Experimental results

[lab-measured] Fe2O3 (hematite, 298 K): standard entropy = 87.4 J/(mol K)
[lab-measured] NH4NO3 (orthorhombic, 298 K): standard entropy = 151 J/(mol K)
[lab-measured] CaCO3 (aragonite, 298 K): standard entropy = 89.8 J/(mol K)
[lab-measured] CuI (298.15 K): standard entropy = 96.4 J/(mol K)
[lab-measured] Pb3O4 (298 K): standard entropy = 212 J/(mol K)
[lab-measured] RbBr (298 K): standard entropy = 108.2 J/(mol K)
[lab-measured] MoO3 (molybdite, 298 K): standard entropy = 77.7 J/(mol K)
[lab-measured] Mg2SiO4 (orthorhombic, 298 K): standard entropy = 95 J/(mol K)
[lab-measured] Na2S (cubic, 298 K): standard entropy = 96.2 J/(mol K)
[lab-measured] FeSe2 (298.15 K): standard entropy = 86.8 J/(mol K)
[lab-measured] Sr3(AsO4)2 (298 K): standard entropy = 255.22 J/(mol K)
[lab-measured] NbBr5 (298 K): standard entropy = 258.8 J/(mol K)
[lab-measured] TiN (298.15 K): standard entropy = 30.235 J/(mol K)
[lab-measured] CaMg(CO3)2 (hexagonal): standard entropy = 155 J/(mol K)
[lab-measured] CaSiO3 (P-1, α (cyclowollastonite), 298.15 K): standard entropy = 87.4 J/(mol K)
[lab-measured] Ca4Al2(CO3)0.5(OH)13(H2O)5.5 (298 K): standard entropy = 713 J/(mol K)
[lab-measured] CrCl2 (298 K): standard entropy = 114.3 J/(mol K)
[lab-measured] Bi7Ta3O18 (298.15 K): standard entropy = 743 J/(mol K)
[lab-measured] CaMg(CO3)2 (dolomite, 298 K): standard entropy = 154.89 J/(mol K)
[lab-measured] Fe3O4 (Fd-3m, magnetite, 298.15 K): standard entropy = 146.1 J/(mol K)
[lab-measured] PbBr2 (298 K): standard entropy = 162 J/(mol K)
[lab-measured] AgIO3 (298.15 K): standard entropy = 156.9 J/(mol K)
[lab-measured] Os (298 K): standard entropy = 32.7 J/(mol K)
[lab-measured] ThP (298 K): standard entropy = 70.3 J/(mol K)
[lab-measured] WOF4 (C2/m, 298.15 K): standard entropy = 175.7 J/(mol K)
[lab-measured] Mg2SiO4 (forsterite, 298.15 K): standard entropy = 95.1 J/(mol K)
[lab-measured] NiTe (hexagonal, 298 K): standard entropy = 80 J/(mol K)
[lab-measured] LuVO3 (298 K): standard entropy = 94.8 J/(mol K)
[lab-measured] Ca (fcc, 298 K): standard entropy = 41.4 J/(mol K)
[lab-measured] Mn2O3 (298 K): standard entropy = 110.46 J/(mol K)
[lab-measured] AlP (cubic, 298 K): standard entropy = 47.3 J/(mol K)
[lab-measured] Bi2O3 (monoclinic): standard entropy = 151 J/(mol K)